[lab-measured] LiAlSi2O6 (spodumene, natural mineral, typical average): density = 3.17 g/cm³
[lab-measured] Hf (P63/mmc, hcp): density = 13.2 g/cm³
[lab-measured] CaSO4(H2O)2 (gypsum, from specific gravity): density = 2.3 g/cm³
[lab-measured] ZrC: density = 6.62 g/cm³
[lab-measured] U3O8 (α, theoretical density): density = 8.3 g/cm³
[lab-measured] MgAl2O4 (Fd-3m, spinel, natural gem spinel): density = 3.6 g/cm³
[lab-measured] MoS2 (given as specific gravity): density = 4.9 g/cm³
[lab-measured] MoB: density = 8.8 g/cm³
[lab-measured] SiO2 (amorphous, lechatelierite (silica glass)): density = 2.2 g/cm³
[lab-measured] Al2SiO5 (sillimanite, from specific gravity): density = 3.23 g/cm³
[lab-measured] BaAl2Si2O8(H2O) (P21, cymrite, measured specific gravity, natural mineral): density = 3.41 g/cm³
[lab-measured] CaMnMg2(H2O)8Fe2(OH)2(PO4)4 (P2/c, jahnsite): density = 2.706 g/cm³
[lab-measured] SiO2 (β-quartz, low-temperature form, stable below 573 C): density = 2.65 g/cm³
[lab-measured] Zn(MnO4)2(H2O)6 (298 K): density = 2.45 g/cm³
[lab-measured] Tb3Al2: density = 6.833 g/cm³
[lab-measured] Al (300 K): density = 2.73 g/cm³